According to lab measurements, NaCl (Fm-3m, rock salt) has a volume thermal expansion coefficient of 121 10⁻⁶/K. According to lab measurements, EuBa2Cu3O6.64 (powder, 93 to 173 K) has a volume thermal expansion coefficient of 18.7 10⁻⁶/K.